According to lab measurements, SiO2 (quartz, 298 K) has a unit cell of a = 4.913 Å, c = 5.405 Å.
According to lab measurements, InSBr (R-3m, CdCl2 type) has a unit cell of a = 3.82 Å, c = 18.59 Å.